Experiment gives Be3Al2Si6O18 (beryl, natural mineral, 83 K) a thermal conductivity of 8.8 W/(m K). Experiments find that CrSi (293 K) has a thermal conductivity of 11.9 W/(m K). Experiment gives PbTe (n-type, conductivity 2000 S/cm) a thermal conductivity of 3.76 W/(m K). Experiment gives Co (293 K) a thermal conductivity of 93 W/(m K). Experiments find that (LaS)1.20CrS2 (polycrystal, misfit-layered, lattice part, textured polycrystal, in the basal plane, 950 K) has a thermal conductivity of 1.11 W/(m K). Experiments find that Cu (polycrystal, oxygen-free copper, 99.95% Cu) has a thermal conductivity of 391 W/(m K). Experiments find that Al2O3 (ceramic, cutting-tool grade, typical value) has a thermal conductivity of 29 W/(m K). Experiment gives Pd (500 K) a thermal conductivity of 80 W/(m K). Experiments find that SiO2 (1873 K) has a thermal conductivity of 2.5 W/(m K). Experiment gives Pb (fcc, 373 K) a thermal conductivity of 33.8 W/(m K). Experiment gives PbTe (Fm-3m, altaite, 300 K) a thermal conductivity of 2.3 W/(m K). Experiments find that ThN (zone-melted, high density, 80.3 K) has a thermal conductivity of 67.74 W/(m K).